Measured properties

Experiments find that ZnS has a zone-centre TO phonon of 276 cm⁻¹.